formula, source, static permittivity
"GaAs (F-43m, zincblende, clamped)", experimental, 12.91
"CaSO4(H2O)2 (gypsum, at 110 GHz, natural mineral)", experimental, 4.89